Reported measurements

- Bi (rhombohedral, 298 K): density (experimental) 9.8 g/cm³
- Bi2Se3 (solid at its melting point): density (experimental) 7.27 g/cm³